Values from experiment

Q: What isomer shift has been measured for YSr2Cu2.9Fe0.1O7 (relative to alpha-Fe; doublet II, square-pyramidal Cu(2) site; oxygen content nominal, for Fe, 298 K)?
A: -0.003 mm/s.

Q: What isomer shift has been measured for Fe0.34Co0.52V0.14 (fcc (γ), relative to Co57 in Pd source; splat-cooled; single Lorentzian fit, for Fe, 300 K)?
A: -0.273 mm/s.

Task: give the experimental result for Eu0.6Gd0.4FeO3 (against Eu2O3, for Eu, 298 K).
Answer: isomer shift -0.29 mm/s

Task: give the experimental result for Fe2.82O4 (spinel, relative to iron, octahedral B-site Fe2.5+, for Fe, 298 K).
Answer: isomer shift 0.65 mm/s

Q: What isomer shift has been measured for ZnFeF5(H2O)7 (Fe3+ in FeF5(OH2) octahedra, relative to metallic iron at RT, for Fe, 80 K)?
A: 0.53 mm/s.

Q: What isomer shift has been measured for Fe0.2TaS2 (relative to Fe metal, for Fe, 300 K)?
A: 0.8 mm/s.

Q: What isomer shift has been measured for EuF2 (Eu2+, against Eu2O3, for Eu, 77 K)?
A: -14.2 mm/s.

Task: give the experimental result for CsCl (against BaCl2.2H2O source at 4.2 K, for Cs, 4.2 K).
Answer: isomer shift -0.01 mm/s

Q: What isomer shift has been measured for Fe0.25NbS2 (relative to Fe metal, for Fe, 78 K)?
A: 0.73 mm/s.

Task: give the experimental result for Y1.5Gd1.5Al0.4Cr0.4Fe4.2O12 (Ia-3d, powder, garnet, against α-Fe at room temperature; tetrahedral (d) site, for Fe, 298 K).
Answer: isomer shift 0.15 mm/s

Task: give the experimental result for KSbClF3 (relative to InSb, for Sb).
Answer: isomer shift -4.97 mm/s

Task: give the experimental result for DyFeO3 (relative to alpha-Fe, for Fe, 298 K).
Answer: isomer shift 0.39 mm/s

Task: give the experimental result for AuCs (relative to Au in Pt (197Au, 77 keV), for Au).
Answer: isomer shift 7.09 mm/s

Q: What isomer shift has been measured for KAuCl4(H2O)2 (relative to Au/Pt source at 4.2 K, for Au, 4.2 K)?
A: 0.71 mm/s.

Task: give the experimental result for MnTiO3 (I, relative to Fe metal; dilute Fe probe, for Fe, 298 K).
Answer: isomer shift 1.1 mm/s

Task: give the experimental result for NaSbF6 (centre shift relative to SnO2 or CaSnO3 source, source and absorber both at 80 K, for Sb, 80 K).
Answer: isomer shift 1.7 mm/s

Q: What isomer shift has been measured for Sn2(NCS)Br3 (against alpha-Sn, for Sn, 80 K)?
A: 1.67 mm/s.

Q: What isomer shift has been measured for H2TeO4 (against Cu-matrix source at 80 K, for Te, 80 K)?
A: -1.22 mm/s.

Q: What isomer shift has been measured for Zr3Fe (metastable, unknown structure, relative to α-Fe; site FeI, for Fe, 298 K)?
A: -0.225 mm/s.

Q: What isomer shift has been measured for NpCo2 (relative to NpAl2, for Np, 4.2 K)?
A: -22 mm/s.

Q: What isomer shift has been measured for Sn2ClF3 (against alpha-Sn, for Sn, 80 K)?
A: 1.3 mm/s.

Task: give the experimental result for YbCl3(H2O)6 (171Yb 66.7 keV, against 171Tm in Er-Al alloy source at 4.2 K, for Yb, 4.2 K).
Answer: isomer shift -0.03 mm/s

Q: What isomer shift has been measured for KI (129I, relative to ZnTe source, for I)?
A: -0.51 mm/s.

Task: give the experimental result for LaCoO3 (relative to Fe; low-spin Fe(III) line, 57Co-doped sample as source, for Fe, 300 K).
Answer: isomer shift 0.23 mm/s